With a forbidden gap of 3.15 eV, Sr2GeGa2S6O is a wide-gap material. Ytterbium sesquioxide (Yb2O3) is known to have a forbidden gap of around 4.9 eV.